Researchers measured TaON (powder, baddeleyite, diffuse reflectance onset, 298 K) and found that its optical gap is 2.5 eV.
When HfS3 (ZrSe3 type, diffuse reflectance spectroscopy) is measured, the optical gap is 1.95 eV.
When InP (direct, square-root fit to above-gap absorption, optical absorption, 298 K) is measured, the optical gap is 1.35 eV.
When SnS2 (amorphous, film, direct, n-type, chemical bath deposited) is measured, the optical gap is 2.35 eV.
Researchers measured NiAl2O4 (Fd-3m, ceramic, spinel, UV-Vis absorption, 298 K) and found that its optical gap is 3.34 eV.
When La0.8Ca0.2Cr0.9Co0.1O3 (powder, orthorhombic perovskite, direct, Tauc plot, UV-visible absorption) is measured, the optical gap is 2.44 eV.
When BaTiO3 (film, polycrystalline sputtered, grain size 8 nm) is measured, the optical gap is 3.68 eV.
When LiF (mostly optical data, may exceed electronic gap) is measured, the optical gap is 12.0 eV.
Researchers measured In2O3 (Ia-3, cubic bixbyite) and found that its optical gap is 3.0 eV.
Researchers measured ZrO2 (approximate literature value) and found that its optical gap is 5.0 eV.
When CdCr2Se4 (Fd-3m, spinel, optical absorption edge, 298 K) is measured, the optical gap is 1.32 eV.
Researchers measured LaZnAsO (direct allowed; weak absorption tail below 3 eV, assigned with bulk data and calculations, optical absorption) and found that its optical gap is 1.5 eV.
When Se (amorphous, film, linear extrapolation, (alpha h nu) proportional to (h nu - E0), optical absorption, 298 K) is measured, the optical gap is 2.05 eV.
Researchers measured NiO (mostly optical data, may exceed electronic gap) and found that its optical gap is 4.2 eV.
When Cs0.68Ti1.83O4 (powder, undoped layered titanate, approximate value, UV-vis absorption) is measured, the optical gap is 3.62 eV.
Researchers measured TiO2 (P42/mnm, rutile, optical, in the basal plane, 298 K) and found that its optical gap is 3.06 eV.
Researchers measured C (Fd-3m, diamond, type IIa, fundamental absorption edge) and found that its optical gap is 5.5 eV.
Researchers measured BiOI (from absorption edge) and found that its optical gap is 1.8 eV.
When SnO (amorphous, film, sol-gel film spun at 1000 rpm, direct allowed Tauc fit, carrier density about 1.2e19 per cm3, Tauc plot) is measured, the optical gap is 2.36 eV.
Researchers measured CdS (film, cubic, as deposited at room temperature, 150 nm thick, 298 K) and found that its optical gap is 2.4 eV.
When SiC (P63mc, 6H, exciton gap, 2 K) is measured, the optical gap is 3.02 eV.
When Bi2S3 (film, RF-sputtered, annealed 1 h in sulfur at 300 °C, Tauc plot) is measured, the optical gap is 1.76 eV.
When Si0.88H0.12 (amorphous, film, hydrogenated a-Si, as-deposited, before implantation, optical absorption) is measured, the optical gap is 1.7 eV.
When Si (amorphous, film, hydrogenated a-Si:H, PECVD, as deposited, Tauc plot, 298 K) is measured, the optical gap is 1.8 eV.